Measured properties

Fe0.6Pd0.4 (polycrystal, for Fe, 1373 to 1523 K) | experimental | activation energy of diffusion 264.2 kJ/mol
Cu0.899Zn0.101 (polycrystal, for Zn, 1022 to 1252 K) | experimental | activation energy of diffusion 190.9 kJ/mol
Co (ferromagnetic and paramagnetic ranges, for C, 1073 to 1673 K) | experimental | activation energy of diffusion 153.7 kJ/mol
Cr0.2Ni0.8 (polycrystal, for Cr, 1123 to 1473 K) | experimental | activation energy of diffusion 264 kJ/mol
W (volume diffusion, for Th) | experimental | activation energy of diffusion 502.4 kJ/mol
Nb0.90U0.10 (polycrystal, for U, 1973 to 2173 K) | experimental | activation energy of diffusion 305.6 kJ/mol
InAs (for Zn, 900 to 1200 K) | experimental | activation energy of diffusion 104 kJ/mol
Ti (β, high-temperature term of two-exponential fit, for Co, 1200 to 1900 K) | experimental | activation energy of diffusion 257 kJ/mol
Fe (α, low hydrogen concentration, for H) | experimental | activation energy of diffusion 7.9 kJ/mol
Ni (volume diffusion, for S, 1073 to 1498 K) | experimental | activation energy of diffusion 218.6 kJ/mol
Cu (fcc, high-temperature part of curved Arrhenius plot, for Cu, 1010 to 1352 K) | experimental | activation energy of diffusion 238.6 kJ/mol
Yb (β, bcc, for Yb, 995 to 1086 K) | experimental | activation energy of diffusion 121 kJ/mol